Experimental results

W (approximate value) | measured | Young's modulus 410 GPa
Cu (polycrystal, annealed, 298 K) | measured | Young's modulus 115 GPa